By experiment, one obtains for LiB3O5 (Pna21) a melting point of 1107 K.

By experiment, one obtains for Gd16Sb39 (incongruent) a melting point of 1053 K.

By experiment, one obtains for Cu3Si (hexagonal) a melting point of 1123 K.

Measurements on Au (freezing point) yield a melting point of 1337.3 K.